Measurements on Pb (fcc, 298 K) yield a heat capacity of 26.65 J/(mol K). Measurements on Cr2N (approximate value, 294 K) yield a heat capacity of 69 J/(mol K). Measurements on Nd2O3 yield a heat capacity of 111.33 J/(mol K). By experiment, one obtains for Ge (293 K) a heat capacity of 22.1 J/(mol K). Measurements on Si (crystallised silicon, 294.8 K) yield a heat capacity of 19.94 J/(mol K). Measurements on Mg (P63/mmc, hcp, 293 K) yield a heat capacity of 24.9 J/(mol K). By experiment, one obtains for ZrSiO4 (298.15 K) a heat capacity of 98.659 J/(mol K). Measurements on K2CO3 (298.15 K) yield a heat capacity of 114.24 J/(mol K).